Reported measurements

According to lab measurements, YFe2O4 (R-3m, YbFe2O4 type, shortest Fe-O, to apical O(1), for Fe-O) has a bond length of 1.9 Å.